Values from experiment

According to lab measurements, LiF (Fm-3m, NaCl type) has a melting point of 847 °C. In the laboratory, Mg4Nb2O9 (approximate) shows a melting point of 1483 °C. According to lab measurements, Ca2Sn has a melting point of 1124 °C. In the laboratory, Ta2Si (tetragonal) shows a melting point of 2460 °C. In the laboratory, Bi2Mo2O9 (β) shows a melting point of 662 °C. In the laboratory, FXeOTeF5 shows a melting point of -24 °C. According to lab measurements, Al has a melting point of 660.45 °C. In the laboratory, CoCl2 shows a melting point of 732 °C. According to lab measurements, GeSe (orthorhombic) has a melting point of 667 °C. According to lab measurements, TlBr has a melting point of 456 °C. In the laboratory, LiF (literature value) shows a melting point of 848 °C. According to lab measurements, Mo2B5 (rhombohedral) has a melting point of 2100 °C. In the laboratory, RbBr (Fm-3m, NaCl type) shows a melting point of 681 °C. In the laboratory, SiF3Cl shows a melting point of -138 °C. In the laboratory, Ag0.990Cd0.010 shows a melting point of 959 °C. In the laboratory, AmCl3 shows a melting point of 715 °C.